As measured, H2O (ice) is found to have a melting point of 273.2 K.
Rh was studied experimentally, and its melting point equals 2249 K.
CdSe (hexagonal, point group 6mm) was studied experimentally, and its melting point equals 1531 K.
Cr2B (orthorhombic) was studied experimentally, and its melting point equals 2123 K.
TiC (from Ti-C phase diagram at 50 at.% C) was studied experimentally, and its melting point equals 3290 K.
CoAg(PO3)3 (incongruent) was studied experimentally, and its melting point equals 863 K.
As measured, CaAl2Si2O8 (triclinic) is found to have a melting point of 1820 K.
As measured, PbS (cubic) is found to have a melting point of 1350 K.